Measured properties

When K4Co7O14 (P63/m, powder, ordered P2-type supercell) is measured, the unit cell is a = 7.517 Å, c = 12.371 Å. Researchers measured NaWO3 (perovskite (E2_1), indexed as cubic perovskite type) and found that its unit cell is a = 3.84 Å. Researchers measured FeF2 (P42/mnm, rutile type) and found that its unit cell is a = 4.679 Å, c = 3.304 Å. When Pu2O3 (β, hexagonal) is measured, the unit cell is a = 3.841 Å, c = 5.958 Å. Researchers measured Tl (Im-3m, β, 535 K) and found that its unit cell is a = 3.882 Å. When Li4AmO5 (powder, Li4UO5 type, tetragonal) is measured, the unit cell is a = 6.666 Å, c = 4.415 Å. Researchers measured CaSO4(H2O)0.5 (H4_7, monoclinic) and found that its unit cell is a = 11.94 Å, c = 12.7 Å. Researchers measured Cu9Ag5HgS8 (balkanite) and found that its unit cell is a = 10.62 Å, b = 9.42 Å, c = 3.92 Å. Researchers measured DyCl3 (PuBr3 type) and found that its unit cell is a = 3.816 Å, b = 11.815 Å, c = 8.507 Å. Researchers measured KAl(SO4)2 (P321, H3_2 (KAl(SO4)2 type)) and found that its unit cell is a = 4.71 Å, c = 7.96 Å. When Hg3Se2UCl6 (monoclinic) is measured, the unit cell is a = 6.83 Å, b = 7.52 Å, c = 13.3 Å. Researchers measured NaZnF3 (tetragonal perovskite, cell of 8 formula units) and found that its unit cell is a = 7.76 Å. When BaTiO3 (cubic) is measured, the unit cell is a = 4.031 Å. When GaN (cubic) is measured, the unit cell is a = 4.51 Å. Researchers measured Ba8Ca2Mn6ClO22 (P-6m2, 8H) and found that its unit cell is a = 5.721 Å, c = 19.41 Å. When PuOF (Fm-3m, fluorite type) is measured, the unit cell is a = 5.71 Å. Researchers measured Mn5O8 (Mn5O8 type) and found that its unit cell is a = 10.347 Å, b = 5.724 Å, c = 4.852 Å. When Cu7In3 (γ, triclinic) is measured, the unit cell is a = 10.071 Å, b = 9.126 Å, c = 6.724 Å. When Cr(NH3)5(H2O)(SO4)Br (Fm-3m, K2PtCl6 type) is measured, the unit cell is a = 10.54 Å. When Nb2GaC (P63/mmc, Cr2AlC type) is measured, the unit cell is a = 3.131 Å. Researchers measured NbN0.98 (Fm-3m, B1 (NaCl)) and found that its unit cell is a = 4.391 Å. Researchers measured GdNi3 (R-3m, powder, PuNi3 type) and found that its unit cell is a = 4.993 Å, c = 24.49 Å. When C (diamond, 300 K) is measured, the unit cell is a = 3.567 Å. Researchers measured Co2Ta (α, hexagonal) and found that its unit cell is a = 4.797 Å.